Reported measurements

composition	Pockels coefficient (measured) [pm/V]
GaAs (F-43m, at 1320 nm, zincblende, r41)	1.5
CdSe (at 3390 nm, r13, clamped)	1.8
KH2PO4 (at 556 nm, paraelectric, r41, unclamped, 298 K)	8.6
K3Li2Nb5O15 (at 633 nm, r33, unclamped)	78
KH2AsO4 (r63, unclamped, 546-633 nm)	11
KNbO3 (at 632.8 nm, r33, unclamped, 298 K)	63
Ag3AsS3 (R3c, at 632.8 nm, proustite, r22, clamped)	1.1
LiTaO3 (at 633 nm, r13, clamped)	7.5
KTiOAsO4 (at 632.8 nm, r33, unclamped, low frequency, 298 K)	38
GaP (F-43m, zincblende, r41)	-1.1
GaP (at 633 nm, cubic -43m, r41)	-0.97
NH4H2PO4 (at 546.1 nm, r63, 293 K)	8.5